Experimental results

| composition | unit cell, experimental |
|---|---|
| Nd2S3 (α) | a = 7.442 Å |
| Si3N4 (P31c, α) | a = 7.753 Å, c = 5.618 Å |
| Pa (Im-3m, bcc, high-temperature phase, above 1170 C) | a = 3.81 Å |
| CaSO4(H2O)0.5 (powder, bassanite, deuterated, 298 K) | b = 6.927 Å |
| Cu0.4Mg0.6Al2O4 (Fd-3m, spinel, quenched from 1173 K) | a = 8.082 Å |
| Nb2O5 (H, 298 K) | c = 19.35 Å |
| NiS2 (vaesite) | a = 5.668 Å |
| BiFe0.97Zr0.03O3 (R3c, ceramic, R3c distorted perovskite, hexagonal axes, 298 K) | a = 5.582 Å, c = 13.874 Å |
| Bi7Ta3O18 (powder) | a = 34.016 Å, b = 7.605 Å, c = 6.635 Å |
| RuP (powder, B31) | a = 5.52 Å, b = 3.168 Å, c = 6.12 Å |
| Fe3O4 (low-temperature monoclinic, 84 K) | a = 11.888 Å, b = 11.847 Å, c = 16.773 Å |
| Dy (cph) | a = 3.59 Å |
| Ni(OH)2 (film, β, outer layer of passive film on Ni(111) in NaOH) | a = 3.2 Å |
| In2Se3 (α (hR5), low temperature) | a = 4.05 Å, c = 28.77 Å |
| Na2In2SiS6 (monoclinic) | c = 12.165 Å |
| TlCu5Se3 (P42/mnm) | a = 12.9 Å, c = 3.968 Å |
| Bi3Te2S (P-3m1, sulphotsumoite) | a = 4.316 Å, c = 23.43 Å |
| SmPO4 (monazite) | a = 6.67 Å, b = 6.88 Å, c = 6.36 Å |
| Lu6Co2Ga (Ho6Co2Ga type) | a = 9.197 Å, b = 9.155 Å, c = 9.661 Å |
| YNiGe3 (SmNiGe3 type) | a = 21.657 Å, b = 4.102 Å, c = 4.092 Å |
| Cu2ZnGeSe4 (I-42m, stannite, 300 K) | a = 5.622 Å, c = 11.06 Å |
| CoP3 (Im-3, skutterudite, 298 K) | a = 7.702 Å |
| MnBi (NiAs type) | a = 4.27 Å, c = 6.15 Å |
| SiO2 (α-tridymite) | a = 9.932 Å |
| Pr4Co3B6 (R-3m, 298 K) | a = 5.381 Å, c = 23 Å |
| CaBe(PO4)F (herderite) | a = 9.8 Å, b = 7.68 Å, c = 4.8 Å |
| Rh (Fm-3m, fcc) | a = 3.794 Å |
| FePd (P4/mmm, tP4, L1_0 type) | a = 3.86 Å, c = 3.731 Å |
| Zn2In2S5 (hexagonal, polytype VIb) | c = 92.55 Å |
| Na2Co2TeO6 (pink sample) | a = 5.273 Å, c = 11.23 Å |
| CoSb2 | a = 6.508 Å, b = 6.388 Å, c = 6.543 Å |
| Cu3(OH)2(CO3)2 (azurite) | a = 5.008 Å, b = 5.844 Å, c = 10.336 Å |